Measured properties

## ZnO (film, 2e+16 carriers per cm³, undoped, n-type, Hall, 298 K)
Lab-measured results
electron mobility: 300 cm²/(V s)

## Ga0.27In0.73P0.40As0.60 (F-43m, zincblende, donor concentration 1e16 cm-3, 300 K)
Lab-measured results
electron mobility: 6300 cm²/(V s)